Experimental results

Na2B4O7(H2O)10 (powder) | measured | density 1.72 g/cm³
TiO2 (brookite, specific gravity) | measured | density 4.1 g/cm³
CoU2F12(H2O)4 (triclinic) | measured | density 4.52 g/cm³
TiO2 (P42/mnm, rutile, specific gravity) | measured | density 4.25 g/cm³
Cu2SiS3 (wurtzite, high-temperature allotrope, 300 K) | measured | density 3.89 g/cm³
KMnO4 (printed as specific gravity) | measured | density 2.71 g/cm³
Mn7(AsO4)2(OH)8 (allactite) | measured | density 3.83 g/cm³
SmN (cubic, theoretical (fully dense) density) | measured | density 8.5 g/cm³
Ca2MgSi2O7 (åkermanite, 298 K) | measured | density 2.944 g/cm³
PbCO3 (cerussite) | measured | density 6.58 g/cm³
Ba(Y0.67W0.33)O3 (perovskite-type) | measured | density 6.911 g/cm³
Y2Ti2O7 (Fd-3m, pyrochlore, directly measured density) | measured | density 5.03 g/cm³
Cu2(OH)3Cl (atacamite, specific gravity of mineral) | measured | density 3.76 g/cm³
CaMoO4 (I41/a, powellite) | measured | density 4.3 g/cm³
SiC (ceramic, commercial tile, bulk density) | measured | density 3.15 g/cm³
SrS (Fm-3m, halite) | measured | density 3.643 g/cm³